In (bct, 371 K) | lab-measured | elastic constant C11 42.5 GPa
Rb (80 K) | lab-measured | elastic constant C11 2.96 GPa
ZnO (hexagonal, constant electric field) | lab-measured | elastic constant C11 209.7 GPa
RbCl (259 K) | lab-measured | elastic constant C11 37.49 GPa
CaO (298 K) | lab-measured | elastic constant C11 222 GPa
Ca3(VO4)2 (R3c, II, trigonal) | lab-measured | elastic constant C11 98.01 GPa
Ti (hexagonal, 873 K) | lab-measured | elastic constant C11 132.2 GPa
NH4H2AsO4 (tetragonal, 298 K) | lab-measured | elastic constant C11 67.47 GPa
KCl (500 K) | lab-measured | elastic constant C11 33.8 GPa
SiO2 (quartz, constant electric field, adiabatic) | lab-measured | elastic constant C11 86.8 GPa
Co (P63/mmc, hcp, 73 K) | lab-measured | elastic constant C11 307 GPa
ZnO (300 K) | lab-measured | elastic constant C11 207 GPa
NaF (cubic, 298 K) | lab-measured | elastic constant C11 97 GPa
Pb (Fm-3m, fcc, 600.5 K) | lab-measured | elastic constant C11 41.5 GPa
Ti | lab-measured | elastic constant C11 162 GPa
HgSe (cubic) | lab-measured | elastic constant C11 61 GPa